{"formula": "Si (indirect, Varshni fit extrapolated to 0 K, optical absorption, 0 K)", "source": "experimental", "band gap [eV]": 1.17}
{"formula": "AlSb (thermal gap, from slope of conductivity against temperature, intrinsic conductivity slope)", "source": "experimental", "band gap [eV]": 1.65}